Measured properties

compound	density (measured) [g/cm³]
Hg3(CO3)(OH)(H2O)2 (Pbca, peterbaylissite, calculated from unit cell)	7.14
Sn7S2Br10 (hexagonal, calculated from X-ray cell, 100 K)	5.043
NaIO3 (orthorhombic, 290.65 K)	4.277
PaO (face-centred cubic)	13.439
Na2B4O7(H2O)10 (borax, given as specific gravity)	1.694
Ba4Zn2Fe36O60 (R-3m, M2Y)	5.31
Th (cubic, 298 K)	11.694
TeO2 (β)	5.87
Ba(Ca0.5Os0.5)O3 (perovskite-type)	6.825
Ca2Al2SiO7 (gehlenite)	3.03
Co2C (Pbcn)	7.76
K3NaFeCl6 (rinneite)	2.34
Co2Si2O6 (Pbca, orthopyroxene)	4.222
CaMg(CO3)2 (dolomite, specific gravity)	2.87
Ni(NO3)2(H2O)6 (288 to 293 K)	2.02
Pb2.22Cu0.19Sb1.17Bi0.62S5 (Pnma, jaskolskiite, calculated from X-ray cell)	6.5
LaSi	5.43
Ni0.771Fe0.229 (78% Ni, taken as weight percent)	8.6
ZnAl2O4 (cubic)	4.58
Si2N2O (sinoite, calculated from X-ray cell)	2.84
Na2SO3 (hexagonal, 288 K)	2.63
N2H4(HCl)2 (cubic)	1.42
BaPb0.75Bi0.25O3 (I4/mcm)	8.24
CdF2 (cubic, 298 K)	6.33